{"formula": "PdTe2 (P-3m1, CdI2 type, approximate value)", "source": "measured", "superconducting temperature [K]": 1.8}
{"formula": "NbN (Fm-3m, rocksalt, approximate, 9% vacancies on N sites)", "source": "measured", "superconducting temperature [K]": 15}
{"formula": "V3Ge0.75Al0.25", "source": "measured", "superconducting temperature [K]": 12}
{"formula": "LaZn", "source": "measured", "superconducting temperature [K]": 1.04}